TaAl is a metal, with no energy gap.

Consider CaTa2O6, which has an energy gap of 4.0 eV.

Ta3Rh has an energy gap of 0 eV. It is a metal.

BaTa2O6 is characterized by an energy gap of about 4.1 eV.

LaTa3O9 has a wider energy gap (3.87 eV) than SmTaO4 (3.68 eV).